Values from experiment

- In: Young's modulus (measured) 11.51 GPa
- BeO (ceramic, approximate typical value): Young's modulus (measured) 345 GPa
- Al3Ni5 (Cmmm): Young's modulus (measured) 196 GPa
- NiAl (Pm-3m, polycrystal, B2, 298 K): Young's modulus (measured) 170 GPa